Values from experiment

When Ni (Fm-3m, fcc, 273 to 373 K) is measured, the linear thermal expansion coefficient is 13 10⁻⁶/K.
Researchers measured LiSrAlF6 (Cr- or Ce-doped laser crystal, along a) and found that its linear thermal expansion coefficient is 19 10⁻⁶/K.
Researchers measured LaMnO3 and found that its linear thermal expansion coefficient is 11.2 10⁻⁶/K.
Researchers measured Pb0.884Cd0.116Te (powder, smoothed fit to measured a(T), 150 K) and found that its linear thermal expansion coefficient is 20.2 10⁻⁶/K.